Laboratory data

| compound | electron mobility [m²/(V s)], measured |
|---|---|
| Pb0.83Sn0.17Se (1.2e+18 carriers per cm³, n-type, annealed at 435 C, Hall, 1.8 K) | 1.4 |
| Hg0.8Cd0.2Te (2e+15 carriers per cm³, n-type, x approximately 0.2, Hall, 4.2 K) | 2 |
| GaSb (300 K) | 0.2 |
| Si (low field, 298 K) | 0.15 |
| Bi (single-ellipsoid tensor component, tilt ignored, from galvanomagnetic data, along bisectrix, 300 K) | 0.08 |
| CdSnAs2 (5.5e+17 carriers per cm³, n-type, highest observed, Hall, 298 K) | 1.2 |
| Ge (approximate value, 300 K) | 0.4 |
| InSb (approximate value, 298 K) | 8 |
| Bi0.95Sb0.05 (5.4e+17 carriers per cm³, 0.002 at% Te doped, single-ellipsoid tensor component mu33, along c, 80 K) | 23 |
| GaAs (semi-insulating, Cr-doped, from mixed-conduction analysis, Hall, 298 K) | 0.47 |
| InAs (F-43m, zincblende, 298 K) | 3.2 |
| InSb (F-43m, 1e+17 carriers per cm³, zincblende, 300 K) | 8 |